Reported measurements

Measurements on Y3Al5O12 (Ia-3d, garnet, Nd-doped, about 1 at.%) yield a shear modulus of 113.8 GPa.
By experiment, one obtains for Al2O3 (ceramic, sample density 3.9 g/cm3) a shear modulus of 160 GPa.